Measured properties

By experiment, one obtains for Sn24P19.6I8 (clathrate, 300 K) a heat capacity of 1295 J/(mol K).

Measurements on Ru (hexagonal) yield a heat capacity of 25.3 J/(mol K).

Measurements on Si3N4 (300 K) yield a heat capacity of 100 J/(mol K).

By experiment, one obtains for Pb (293 K) a heat capacity of 27.28 J/(mol K).

Measurements on WC (298 K) yield a heat capacity of 36.09 J/(mol K).

By experiment, one obtains for BN (P63mc, w-BN, wurtzite, 298.15 K) a heat capacity of 16.45 J/(mol K).

Measurements on Al2O3 (R-3c, corundum) yield a heat capacity of 84.5 J/(mol K).

By experiment, one obtains for HgTe (300 K) a heat capacity of 49.2 J/(mol K).

By experiment, one obtains for Re (mean over 0-100 C, 273 to 373 K) a heat capacity of 25.7 J/(mol K).

Measurements on LaNi5 (298.15 K) yield a heat capacity of 155 J/(mol K).

By experiment, one obtains for La (α, dhcp, 300 K) a heat capacity of 27.1 J/(mol K).

Measurements on C (graphite, pyrolytic graphite, graphitized at 2800 C, 293 K) yield a heat capacity of 8.44 J/(mol K).

By experiment, one obtains for C (Fd-3m, polycrystal, diamond, CVD, 298 K) a heat capacity of 6 J/(mol K).

Measurements on Sm2(SO4)3(H2O)8 (298.15 K) yield a heat capacity of 606.8 J/(mol K).

Measurements on Bi yield a heat capacity of 25.94 J/(mol K).

Measurements on BaCO3 (298 K) yield a heat capacity of 85 J/(mol K).

By experiment, one obtains for AgCNO (313 K) a heat capacity of 77.6 J/(mol K).

Measurements on Cs (293 K) yield a heat capacity of 30.6 J/(mol K).

Measurements on MnCO3 (rhodochrosite, 298 K) yield a heat capacity of 80.78 J/(mol K).

Measurements on Ag2S (mean over 0-100 C, 273 to 373 K) yield a heat capacity of 77.4 J/(mol K).

By experiment, one obtains for ZnCl2 (298 K) a heat capacity of 67.53 J/(mol K).

Measurements on Si3N4 (α, 298.15 K) yield a heat capacity of 99.5 J/(mol K).

By experiment, one obtains for SnO (98% pure precipitated sample, 292.5 K) a heat capacity of 44.02 J/(mol K).

Measurements on Fe2SiO4 (fayalite (olivine)) yield a heat capacity of 136 J/(mol K).